Reported measurements

formula & method & formation enthalpy [kJ/mol] \\
\hline
S (monoclinic, relative to rhombic sulfur, 298 K) & experiment & 0.25 \\
K2SO4 (298 K) & experiment & -1430 \\
NbO2 (α, 298 K) & experiment & -796.22 \\
ZrC (298 K) & experiment & -196.65 \\
Pr2O3 (298 K) & experiment & -1860 \\
BeF2 (quartz type, 298 K) & experiment & -1026.8 \\
POBr3 (298 K) & experiment & -458 \\
Sr3N2 (298 K) & experiment & -382 \\
Cr7C3 (hexagonal, 298 K) & experiment & -160.7 \\
Mn5Si3 (hexagonal, 298 K) & experiment & -244.3 \\
BaH2 (298 K) & experiment & -191.2 \\
PtS2 (298 K) & experiment & -110.1 \\
U2O2Cl5 (298 K) & experiment & -2197.4 \\
LiH3(SeO3)2 (298.15 K) & experiment & -1371.7 \\
La2O3 (P-3m1, A-type, 298 K) & experiment & -1793.7 \\
Ca5Si6O17(H2O)3 (298 K) & experiment & -9928.6 \\
AlPO4 (berlinite, 298 K) & experiment & -1692 \\
CdS (298 K) & experiment & -162 \\
CF0.597 (graphite fluoride (C2F)n, 298 K) & experiment & -101.74 \\
SmH2 (298 K) & experiment & -187.4 \\
Ca4Al2(OH)14(H2O)12 (298 K) & experiment & -10018 \\
CaAl2Si2O8 (298 K) & experiment & -4232.7 \\
NH4ClO4 (solid, 298 K) & experiment & -290.58 \\
MnCl2 (hexagonal) & experiment & -481.3 \\
VO (298 K) & experiment & -410 \\
WCl2 (298 K) & experiment & -257.3 \\
NH4Pt(NH3)Cl3 (298 K) & experiment & -625.1 \\
TlSe (α, average of electrochemical and mixing calorimetry results, 298.15 K) & experiment & -56.7 \\
CoCl2(NH3) & experiment & -456 \\
Cr7C3 (298 K) & experiment & -161.9 \\
VF4 (hexagonal, 298 K) & experiment & -1403.3 \\
K2S2O8 & experiment & -1961.1 \\